## UO2(NO3)2(H2O)6
Experimental results
melting point: 60 °C

## Pt0.647Ir0.353 (solidus temperature)
Experimental results
melting point: 1900 °C

## ZrC
Experimental results
melting point: 3520 °C

## SiCl4
Experimental results
melting point: -67 °C

## TiAu4 (I4/m, MoNi4 type (D1a), incongruent, peritectic formation with liquid)
Experimental results
melting point: 1170 °C

## NaClO3
Experimental results
melting point: 258 °C

## NaI (Tl-doped scintillator)
Experimental results
melting point: 661 °C

## Pr
Experimental results
melting point: 932 °C

## Ca3Al2O6 (incongruent, to CaO and liquid)
Experimental results
melting point: 1540 °C

## Cl2O (solid, triple point)
Experimental results
melting point: -116 °C

## Ga2MgCl6 (incongruent)
Experimental results
melting point: 210 °C

## Th7Se12
Experimental results
melting point: 1460 °C

## Mo (Im-3m, bcc)
Experimental results
melting point: 2610 °C

## BeO
Experimental results
melting point: 2520 °C

## UBC (congruent)
Experimental results
melting point: 2140 °C

## SrO (Fm-3m, rock salt)
Experimental results
melting point: 2700 °C

## CsBr3 (orthorhombic)
Experimental results
melting point: 180 °C

## CoSi2
Experimental results
melting point: 1320 °C

## TeF6 (triple point, 800 Torr)
Experimental results
melting point: -38 °C

## SiO2 (quartz)
Experimental results
melting point: 1480 °C

## K (cubic)
Experimental results
melting point: 63 °C

## MnCl2(H2O)4 (hydrate loses water, 4 to 2)
Experimental results
melting point: 58 °C

## CaMgSiO4 (monticellite)
Experimental results
melting point: 1500 °C

## B2S5
Experimental results
melting point: 390 °C